[experimental] Si (n-type, chemically treated surface, with Au): Schottky barrier for electrons = 0.78 eV
[experimental] GaAs ((110) face, n-type, clean UHV-cleaved surface, unannealed, with Cr, I-V): Schottky barrier for electrons = 0.66 eV
[experimental] GaAs ((100) face, n-type, 3 A Te interlayer, with Al): Schottky barrier for electrons = 0.51 eV
[experimental] Si (with TaSi2): Schottky barrier for electrons = 0.59 eV
[experimental] Al2O3 (film, lower-barrier interface of Al-Al2O3-Al junction, thermally grown oxide, with Al): Schottky barrier for electrons = 1.6 eV
[experimental] GaAs (film, 1e+16 carriers per cm³, MOCVD-grown GaAs, metal deposited in UHV, with Al): Schottky barrier for electrons = 0.77 eV
[experimental] Si (n-type, approximate value, with W): Schottky barrier for electrons = 0.66 eV
[experimental] GaAs (n-type, with Mg, 300 K): Schottky barrier for electrons = 0.65 eV
[experimental] Si (n-type Si, with HfSi2): Schottky barrier for electrons = 0.6 eV
[experimental] GaAs (n-type, no Zn treatment, with Al): Schottky barrier for electrons = 0.66 eV
[experimental] Si (n-type, cleaved surface, with Al): Schottky barrier for electrons = 0.7 eV
[experimental] Si ((100) face, n-type Si, polycrystalline silicide, with ReSi2): Schottky barrier for electrons = 0.68 eV